{"formula": "AlAs (maximum (intrinsic or purest) value, 300 K)", "source": "experimental", "electron mobility [cm²/(V s)]": 160}
{"formula": "GaN (bulk)", "source": "experimental", "electron mobility [cm²/(V s)]": 1200}
{"formula": "Fe2TiO5 (pseudobrookite, n-type, effective mobility)", "source": "experimental", "electron mobility [cm²/(V s)]": 6.3}
{"formula": "GaN (film, 9.5e+16 carriers per cm³, undoped, buffer layer grown at TMGa flow 30 umol/min, Hall, 298 K)", "source": "experimental", "electron mobility [cm²/(V s)]": 370}